Laboratory data

| compound | linear thermal expansion coefficient [10⁻⁶/K], experimental |
|---|---|
| Al2O3 (along c, 273 to 1900 K) | 9.13 |
| Cu (on heating, engineering design value) | 16 |
| Mn (293 to 358 K) | 20.697 |
| Y2Mo3O12 (powder, along a) | -2.147 |
| Mg2SiO4 (forsterite, along b) | 15.4 |
| ZrO2 (monoclinic, approximate value, 99.7% purity, along c, 1273 to 1473 K) | 15.8 |
| Ni (293 to 373 K) | 13.3 |
| Mo2C | 5.81 |